Experimental results

By experiment, one obtains for GaAs (acceptor, bulk, for Ni) a defect level above the valence band of 0.38 eV.